Experimental results

When MgNi3 (Pm-3m, AlCu3 type) is measured, the unit cell is a = 3.719 Å.

When Gd (P63/mmc, hcp) is measured, the unit cell is a = 3.63 Å, c = 5.79 Å.

When CoTe2 (marcasite) is measured, the unit cell is a = 5.3 Å, b = 6.3 Å, c = 3.88 Å.

Researchers measured Tl(TlCl4) (I41/a, tetragonal) and found that its unit cell is a = 6.964 Å, c = 15.528 Å.

Researchers measured Ca3Co4O9 (ceramic, misfit-layered, b1 of two misfit sublattices) and found that its unit cell is b = 4.572 Å.

Researchers measured Cr3C2 (orthorhombic) and found that its unit cell is a = 11.48 Å, c = 2.827 Å.

When H3PO3 (orthorhombic) is measured, the unit cell is c = 6.85 Å.

Researchers measured Al0.60Sc0.40N (P63mc, film, wurtzite, epitaxial film on sapphire, after high-temperature annealing, 298 K) and found that its unit cell is a = 3.305 Å, c = 4.968 Å.